Laboratory data

compound & method & Néel temperature [K] \\
\hline
LiCoPO4 & experiment & 23 \\
Er (incommensurate order; further transitions below) & experiment & 85 \\
LaSrFeO4 & experiment & 380 \\
Tb2ZrS5 (powder) & experiment & 9.27 \\
CsNiCl3 (upper of two transitions) & experiment & 4.8 \\
Dy3Al5O12 & experiment & 2.5 \\
TbCoO3 (Pnma, GdFeO3 type, for Tb) & experiment & 3.3 \\
CePt2 & experiment & 1.7 \\
BaMnF4 & experiment & 29 \\
Fe0.6005Co0.3995Cl2 (upper of two magnetic transitions) & experiment & 17.2 \\
PrCu2Si2 (I4/mmm, ThCr2Si2 type) & experiment & 22.5 \\
SmNiSn (Pnma, TiNiSi type) & experiment & 9 \\
Cr0.96Mo0.04 (approximate) & experiment & 250 \\
ErFeO3 (Fe sublattice ordering) & experiment & 643 \\
Fe0.259Zn0.741F2 & experiment & 19.3 \\
PrGa2 (P6/mmm, AlB2 type) & experiment & 7 \\
TbMo6S8 (approximate) & experiment & 0.9 \\
CsNiCl3 (P63/mmc, hexagonal) & experiment & 4.85 \\
FeCuO2 (R-3m, polycrystal, delafossite, upper of two transitions, second at 11 K) & experiment & 16 \\
YNiO3 (perovskite) & experiment & 145 \\
Sm (α, hexagonal sites) & experiment & 109 \\
Cr2F5 & experiment & 40 \\
NiS2 (onset of first-kind (M1) order; further M2 ordering at 30 K) & experiment & 40 \\
EuSO4 (Pnma, BaSO4 type, magnetic ordering, antiferromagnetism presumed) & experiment & 0.43 \\